According to lab measurements, BaCO3 (Pnma, witherite, at 167 kHz) has a static permittivity of 8.5.